Reported measurements

## SiO2 (amorphous, film, from Schottky lowering of photoemission threshold)
Measured results
electronic permittivity: 2.1

## PbSe (Fm-3m, rock-salt)
Measured results
electronic permittivity: 25

## RbMnF3 (300 K)
Measured results
electronic permittivity: 2.1

## GaSb (optical dielectric constant)
Measured results
electronic permittivity: 14

## Ga0.5In0.5Sb (polycrystal, 300 K)
Measured results
electronic permittivity: 15

## AlN (film, real part, laser-ablated film)
Measured results
electronic permittivity: 4.2

## SiC (tetrahedrally coordinated)
Measured results
electronic permittivity: 6.6

## NaI
Measured results
electronic permittivity: 3.2

## PbTiO3 (tetragonal, in the basal plane)
Measured results
electronic permittivity: 7.1

## PbI2 (2H, in the basal plane)
Measured results
electronic permittivity: 6.1

## ZnO (P63mc, film, wurtzite, along c)
Measured results
electronic permittivity: 3.8

## EuF2 (Fm-3m, fluorite, 80 K)
Measured results
electronic permittivity: 2.4

## LiNbO3 (at 500 nm, square of index near 500 nm, not long-wavelength limit, along c)
Measured results
electronic permittivity: 4.8

## As (amorphous, grey amorphous)
Measured results
electronic permittivity: 11

## CsI (Pm-3m, CsCl type)
Measured results
electronic permittivity: 3.1

## C (Fd-3m, diamond, optical dielectric constant, empirical)
Measured results
electronic permittivity: 5.7